{"formula": "Ca2Al2SiO7(H2O)5.5 (AFm, 298 K)", "source": "measured", "standard entropy [J/(mol K)]": 454.8}
{"formula": "SiO2 (alpha, 298 K)", "source": "measured", "standard entropy [J/(mol K)]": 41.84}
{"formula": "Ni3S4 (cubic, 298 K)", "source": "measured", "standard entropy [J/(mol K)]": 186.6}
{"formula": "KMnO4 (298.15 K)", "source": "measured", "standard entropy [J/(mol K)]": 171.7}
{"formula": "Li2C2 (298 K)", "source": "measured", "standard entropy [J/(mol K)]": 58.6}
{"formula": "MnCO3 (rhodochrosite, 298.15 K)", "source": "measured", "standard entropy [J/(mol K)]": 98}
{"formula": "K (298 K)", "source": "measured", "standard entropy [J/(mol K)]": 64.63}
{"formula": "UO3 (γ, 298 K)", "source": "measured", "standard entropy [J/(mol K)]": 96.1}
{"formula": "VS (P63/mmc, B8, 298 K)", "source": "measured", "standard entropy [J/(mol K)]": 60.7}
{"formula": "Mg3N2", "source": "measured", "standard entropy [J/(mol K)]": 94}
{"formula": "C (graphite, 298 K)", "source": "measured", "standard entropy [J/(mol K)]": 5.694}
{"formula": "Mn2Sb (298 K)", "source": "measured", "standard entropy [J/(mol K)]": 136.9}
{"formula": "Li2SO4 (298 K)", "source": "measured", "standard entropy [J/(mol K)]": 121}
{"formula": "CaF2 (Fm-3m, fluorite, 298.15 K)", "source": "measured", "standard entropy [J/(mol K)]": 68.6}
{"formula": "Sr(NO3)2(H2O)4 (monoclinic)", "source": "measured", "standard entropy [J/(mol K)]": 364}
{"formula": "FeSiO3 (298 K)", "source": "measured", "standard entropy [J/(mol K)]": 92.8}